## LaI3 (298 K)
Measured results
formation enthalpy: -657 kJ/mol

## TiO2 (P42/mnm, rutile, 298 K)
Measured results
formation enthalpy: -913 kJ/mol

## K2CrO4 (298 K)
Measured results
formation enthalpy: -1380 kJ/mol

## K2PtCl6 (cubic)
Measured results
formation enthalpy: -1250 kJ/mol

## NH4Cl (α, cubic, 298 K)
Measured results
formation enthalpy: -315 kJ/mol

## Fe2TiO4 (ulvospinel, 298 K)
Measured results
formation enthalpy: -1490 kJ/mol

## Pb3O4 (298 K)
Measured results
formation enthalpy: -723 kJ/mol

## LiH (298 K)
Measured results
formation enthalpy: -89 kJ/mol

## CsO2 (tetragonal, 298 K)
Measured results
formation enthalpy: -286 kJ/mol

## NaH (Fm-3m, NaCl type, 298 K)
Measured results
formation enthalpy: -57 kJ/mol

## Tl2O (298 K)
Measured results
formation enthalpy: -178 kJ/mol

## Ti6O11 (298 K)
Measured results
formation enthalpy: -5250 kJ/mol

## NH4NO3 (solid, 298 K)
Measured results
formation enthalpy: -365 kJ/mol

## Cu6Sn5 (η, 273 K)
Measured results
formation enthalpy: -77 kJ/mol

## As2S3 (P21/c, α, orpiment, 298.15 K)
Measured results
formation enthalpy: -86 kJ/mol

## KHSO4 (298.15 K)
Measured results
formation enthalpy: -1160 kJ/mol

## MoOF4
Measured results
formation enthalpy: -1380 kJ/mol

## Na2SiO3 (298 K)
Measured results
formation enthalpy: -1530 kJ/mol

## CoCl2 (298 K)
Measured results
formation enthalpy: -325 kJ/mol

## Zn2SiO4 (298 K)
Measured results
formation enthalpy: -1640 kJ/mol

## CuCl (298.15 K)
Measured results
formation enthalpy: -134 kJ/mol

## SiO2 (P41212, low cristobalite (α), 298 K)
Measured results
formation enthalpy: -905 kJ/mol

## Te2Br (298 K)
Measured results
formation enthalpy: -48 kJ/mol

## NaAlSi2O6 (C2/c, jadeite, 298 K)
Measured results
formation enthalpy: -3030 kJ/mol